Reported measurements

Researchers measured YbTiO3 (orthorhombic) and found that its magnetic order is ferromagnetic. When HoMo6S8 (sinusoidally modulated state just below the transition) is measured, the magnetic order is ferromagnetic. Researchers measured Co2MnGa (Heusler) and found that its magnetic order is ferromagnetic. When CaFe2O4 is measured, the magnetic order is antiferromagnetic.